Measured properties

formula & method & band gap [eV] \\
\hline
FeSi (P213, ε, B20) & experiment & 0.06 \\
C (diamond, 300 K) & experiment & 5.4 \\
SiC (P63mc, 4H, indirect) & experiment & 3.3 \\
SiC (hexagonal, indirect, 0 K) & experiment & 3.0 \\
Ga0.9In0.1Sb (polycrystal, electrical and optical, 300 K) & experiment & 0.64 \\
In0.52Al0.48As (film, low temperature, lattice-matched to InP, photoreflectance and photoluminescence) & experiment & 1.54 \\
CdTe (F-43m, zincblende, direct, 300 K) & experiment & 1.43 \\
HgGa2S4 (same data interpreted as direct gap, unpolarized, optical measurements, 300 K) & experiment & 2.84 \\
CdTe (F-43m, zincblende, 298 K) & experiment & 1.43 \\
AlSb (F-43m, zincblende, indirect, 0 K) & experiment & 1.65 \\
CuIn(Se0.59S0.41)2 (film) & experiment & 1.15 \\
AlSb (300 K) & experiment & 1.5 \\
GaN (P63mc, film, wurtzite, low temperature (9-50 K), A valence band, undoped insulating epilayer on sapphire, photoluminescence) & experiment & 3.5 \\
CdIn2Se4 (from electrical measurements, n-type, electrical measurements) & experiment & 1.45 \\
GaN (hexagonal, direct, 300 K) & experiment & 3.4 \\
Si (bulk) & experiment & 1.1 \\
CsZnHoTe3 (orthorhombic, approximate) & experiment & 2.12 \\
C (diamond, indirect, 298 K) & experiment & 5.5 \\
SnTe (cubic) & experiment & 0.2 \\
PbTe (from conductivity slope or optical absorption edge, not stated which, 298 K) & experiment & 0.3 \\
WS2 (2H, indirect) & experiment & 1.3 \\
Si (0 K) & experiment & 1.16 \\
ZnTe (F-43m, zinc blende, 0 K) & experiment & 2.38 \\
InAs0.4Sb0.6 (300 K) & experiment & 0.1 \\